Laboratory data

## Ba(Ni0.5Mo0.5)O3
Experimental results
unit cell: a = 4.02 Å